Measured properties

[measured] EuGeS3 (triclinic, calculated from X-ray cell): density = 4.25 g/cm³
[measured] SnTe (298 K): density = 6.45 g/cm³
[measured] Pb5Sb4S11 (boulangerite): density = 6 g/cm³
[measured] BiB3O6: density = 4.896 g/cm³
[measured] SiO2 (amorphous, vitreous silica, 273 K): density = 2.1957 g/cm³
[measured] La (P63/mmc, α, dhcp): density = 6.146 g/cm³
[measured] MgSiO3 (perovskite, 298 K): density = 4.11 g/cm³
[measured] NaCaB5O9(H2O)8 (ulexite): density = 1.9 g/cm³